Values from experiment

When Ge (chemical diffusion, for H, 1073 to 1183 K) is measured, the diffusion prefactor D0 is 0.00272 cm²/s.
When Cu (for Te, 822 to 1214 K) is measured, the diffusion prefactor D0 is 0.97 cm²/s.
Researchers measured Au (Fm-3m, fcc, self-diffusion, for Au) and found that its diffusion prefactor D0 is 0.027 cm²/s.
When Si (low dopant concentration, for B, 1273 to 1623 K) is measured, the diffusion prefactor D0 is 25 cm²/s.
Researchers measured Ni (for B) and found that its diffusion prefactor D0 is 0.0066 cm²/s.
When Cu0.92Be0.08 (for Be, 973 to 1123 K) is measured, the diffusion prefactor D0 is 0.032 cm²/s.
When Ag0.48Mg0.52 (Pm-3m, B2, for Ag, 773 to 973 K) is measured, the diffusion prefactor D0 is 0.134 cm²/s.
Researchers measured Mg (P63/mmc, hcp, second of two values listed, for Mg) and found that its diffusion prefactor D0 is 1.5 cm²/s.
When Ni0.738Co0.262 (57Co tracer, for Co, 853 to 1253 K) is measured, the diffusion prefactor D0 is 0.37 cm²/s.
Researchers measured Cu0.525Zn0.475 (Im-3m, β, A2 bcc, 47-48 at% Zn, disordered, for Cu, 770 to 1090 K) and found that its diffusion prefactor D0 is 0.011 cm²/s.
When Th (polycrystal, α, for Ni) is measured, the diffusion prefactor D0 is 0.004 cm²/s.
When Hf (Im-3m, β, for Hf, 2058 to 2431 K) is measured, the diffusion prefactor D0 is 0.0048 cm²/s.